Laboratory data

As measured, Ni (298 K) is found to have a saturation magnetisation of 0.607 T.
MnBi (distorted NiAs type, high-temperature phase, quenched high-temperature phase, 300 K) was studied experimentally, and its saturation magnetisation equals 0.553 T.
Sm3Fe5O12 (garnet, 295 K) was studied experimentally, and its saturation magnetisation equals 0.1675 T.
As measured, Ni is found to have a saturation magnetisation of 0.57 T.
As measured, Y3Fe5O12 (Ia-3d, garnet, saturation value, above the room-temperature value) is found to have a saturation magnetisation of 0.251 T.
Fe3O4 (Fd-3m, spinel, 0 K) was studied experimentally, and its saturation magnetisation equals 0.64 T.
Fe0.78Al0.22 (bcc, partially ordered, annealed) was studied experimentally, and its saturation magnetisation equals 1.45 T.
As measured, Fe2O3 (hematite, weak moment from spin canting) is found to have a saturation magnetisation of 0.00314 T.